Q: What diffusion prefactor D0 has been measured for Cu (for In, 1043 to 1343 K)?
A: 1.3 cm²/s.

Q: What diffusion prefactor D0 has been measured for Si (for Pd, 1223 to 1373 K)?
A: 0.08 cm²/s.

Q: What diffusion prefactor D0 has been measured for Zr (β, for H, 1073 to 1373 K)?
A: 0.007 cm²/s.

Task: give the experimental result for Zn (for Zn, along c).
Answer: diffusion prefactor D0 0.13 cm²/s

Q: What diffusion prefactor D0 has been measured for Be (polycrystal, at 0.05 wt% Fe, for Fe, 1073 to 1373 K)?
A: 1 cm²/s.

Task: give the experimental result for Ni0.99W0.01 (chemical interdiffusion, for W, 1273 to 1589 K).
Answer: diffusion prefactor D0 2.2 cm²/s

Task: give the experimental result for Ge (for Te, 1043 to 1173 K).
Answer: diffusion prefactor D0 2.6 cm²/s

Task: give the experimental result for Fe (α and δ, single crystals and polycrystals, for Co, 1040 to 1794 K).
Answer: diffusion prefactor D0 6.4 cm²/s